Si (film, evaporated film) by measurement -> refractive index 3.4
Ca2P6O17 (at 589 nm, middle principal value) by measurement -> refractive index 1.511
KMgCl3(H2O)6 (at 589 nm, carnallite, natural, New Mexico, greatest principal value) by measurement -> refractive index 1.496
Na4Zr2(SiO4)3 (at 589 nm, in the basal plane) by measurement -> refractive index 1.715
BaSO4 (at 589 nm, barite, single value) by measurement -> refractive index 1.636
Ce(SO4)2 (Pbca, at 589 nm, greatest principal value) by measurement -> refractive index 1.93
Mn2SiO3(OH)2(H2O) (Pca21, at 589 nm, nchwaningite, middle principal value) by measurement -> refractive index 1.688
Cu (at 650 nm) by measurement -> refractive index 0.1074